Measured properties

Pd0.448Au0.283Ag0.271 (ternary interdiffusion coefficient, direct term, Ag as dependent component, for Pd, 1393 K) | measured | diffusion coefficient 8.06e-09 cm²/s
Ti (β, for N, 1273 K) | measured | diffusion coefficient 5.51e-08 cm²/s
Ca0.6Y0.4F2.4 (CaF2 doped with 40% YF3, for Ca, 1373 K) | measured | diffusion coefficient 1.6e-09 cm²/s
Pb (fcc, 2 at% Mg, for Mg, 493 K) | measured | diffusion coefficient 1.2e-10 cm²/s
Fe (α, for C, 293 K) | measured | diffusion coefficient 2e-17 cm²/s
La0.90Sr0.10MnO3 (oxygen tracer diffusion, for O, 1273 K) | measured | diffusion coefficient 4.78e-12 cm²/s
Fe (Im-3m, α, dilute solid solution, for W, 1073 K) | measured | diffusion coefficient 2e-12 cm²/s
Pd0.36Au0.42Ag0.22 (partial (direct) coefficient in ternary alloy, Pd as dependent component, for Ag, 1198 K) | measured | diffusion coefficient 3.31e-11 cm²/s